Measured properties

Task: give the experimental result for Bi1.5Pb0.5Sr2.5Y0.5Co2O9 (ceramic, oxygen-deficient, O9-delta, 600 K).
Answer: thermal conductivity 0.8 W/(m K)